Values from experiment

composition	unit cell (experimental)
Tm3InN (cubic)	a = 4.708 Å
As (R-3m, A7, hexagonal axes)	a = 3.75 Å, c = 10.5 Å
NaTiP2O7 (α)	a = 8.697 Å, b = 5.239 Å, c = 13.293 Å
NdOFeAs (P4/nmm, tetragonal, 175 K)	a = 3.961 Å, c = 8.572 Å